| formula | refractive index, measured |
|---|---|
| Ba1.79Na0.89K0.06Ca0.03Fe0.18Al4.69Si11.25O32(H2O)12.8 (at 589 nm, harmotome, middle principal value) | 1.509 |
| Cr (at 588 nm, polished bulk mirror) | 3.591 |
| Rb4Th(NCS)8 (at 589 nm, least principal value) | 1.67 |
| PbSe (film, IR) | 4.77 |
| LiNbO3 (congruent, at laser wavelength, along c, 298 K) | 2.2006 |
| Na6MgB24O40(H2O)22 (at 589 nm, rivadavite, least principal value) | 1.47 |
| Sr9Mg(PO3OH)(PO4)6 (R3c, at 589 nm, strontiowhitlockite, natural mineral with some Ca, Ba, Mn, Fe, along c) | 1.598 |
| Fe2Al8.67O6(OH)2(SiO4)4 (C2/m, at 589 nm, staurolite, middle principal value) | 1.753 |
| LiNbO3 (at 529.1 nm, trigonal, along c) | 2.2325 |
| GaAs (zincblende, at photon energy near the band gap, 300 K) | 3.655 |
| CaAl2Si7O18(H2O)7 (at 589 nm, stellerite, least principal value) | 1.484 |
| NaBePO4 (at 589 nm, greatest principal value) | 1.561 |
| K2SO4 (at 589 nm, arcanite, synthetic, greatest principal value) | 1.4973 |
| KCl (at 1550 nm) | 1.477 |
| CaSiO3 (P21, at 589 nm, parawollastonite, greatest principal value) | 1.632 |
| Ca2FeSi2O7 (P-421m, at 589 nm, iron åkermanite, along c) | 1.673 |
| Sn(TaO3)2 (at 589 nm, least principal value) | 2.388 |
| ZnSe (polycrystal, at 10000 nm, CVD) | 2.407 |
| Pb5(AsO4)3Cl (at 589 nm, mimetite, along c) | 2.12 |
| Ca3Al2(SiO4)3 (at 589 nm, grossularite garnet, natural gem mineral) | 1.735 |
| K2Mg(SO4)2(H2O)6 (at 486.1 nm, picromerite, middle principal value) | 1.4678 |
| Se (at 10600 nm, trigonal, class 32, along c) | 3.41 |
| Y3Al5O12 (Ia-3d, at 589 nm, garnet) | 1.834 |
| BaAl3(AsO4)(SO4)(OH)6 (R-3m, at 589 nm, weilerite, along c) | 1.698 |